{"formula": "Au (Fm-3m, (111) face, fcc, single-crystal shear modulus for slip in the {111} plane, not polycrystal average)", "source": "lab-measured", "shear modulus [GPa]": 23.7}
{"formula": "BaSO4 (barite, isotropic polycrystalline average)", "source": "lab-measured", "shear modulus [GPa]": 22.8}
{"formula": "Fe2SiO4 (isotropic average, 300 K)", "source": "lab-measured", "shear modulus [GPa]": 51}
{"formula": "Mg9(SiO4)4(OH)2 (clinohumite, Hill average of single-crystal elastic constants)", "source": "lab-measured", "shear modulus [GPa]": 73.09}
{"formula": "Cu (commercial purity)", "source": "lab-measured", "shear modulus [GPa]": 44}
{"formula": "NaBr (Fm-3m, rock salt, Hill average of single-crystal constants, 295 K)", "source": "lab-measured", "shear modulus [GPa]": 11.57}
{"formula": "Cu (minimum over crystal directions)", "source": "lab-measured", "shear modulus [GPa]": 31}
{"formula": "KCl (isotropic average from single-crystal constants, 500 K)", "source": "lab-measured", "shear modulus [GPa]": 8.39}
{"formula": "LiIO3 (hexagonal, Hill average from single-crystal elastic constants, 293 K)", "source": "lab-measured", "shear modulus [GPa]": 21.84}
{"formula": "NaCl (Fm-3m, rock salt, torsion about the axis, along [100])", "source": "lab-measured", "shear modulus [GPa]": 12.7}
{"formula": "V", "source": "lab-measured", "shear modulus [GPa]": 48.3}
{"formula": "Al (approximate value)", "source": "lab-measured", "shear modulus [GPa]": 24}
{"formula": "Pr2Fe14B (isotropic material, 298 K)", "source": "lab-measured", "shear modulus [GPa]": 59.5}
{"formula": "Si3N4", "source": "lab-measured", "shear modulus [GPa]": 119}
{"formula": "GaP (F-43m, zincblende, on (111) plane, derived from elastic constants, along in (111) plane)", "source": "lab-measured", "shear modulus [GPa]": 49.71}
{"formula": "NaCl (Fm-3m, halite, 298 K)", "source": "lab-measured", "shear modulus [GPa]": 14.7}